Experimental results

formula, source, bond length [Å]
"TlGaSe2 (I4/mcm, TlSe type, high-pressure form II, for Tl-Se)", experimental, 3.44
"LiAs (shorter of two As-As chain bonds, for As-As)", experimental, 2.45
"TiO2 (Pbca, brookite, Ti-O(Ia) bond, for Ti-O, 698 K)", experimental, 1.985
"Se (gray, for Se-Se)", experimental, 2.373
"Y2O3 (Ia-3, for Y-O)", experimental, 2.2532
"Cu5.5SiFe4Sn12S32 (Fd-3m, cation-deficient spinel, average over mixed Fe/Sn octahedral site, for Sn-S)", experimental, 2.5365
"Gd3Cl6N (average distance, for Gd-N)", experimental, 2.27
"Re (close-packed hexagonal, for Re-Re)", experimental, 2.746
"(BrF2)2GeF6 (monoclinic, terminal F in anion, for Ge-F)", experimental, 1.73
"MnCa2(AsO4)2(H2O)2 (brandtite, shortest in octahedron, for Mn-O)", experimental, 2.11
ZnS (for Zn-S), experimental, 2.34
"Pa (I4/mmm, α-Pa type, for Pa-Pa)", experimental, 3.21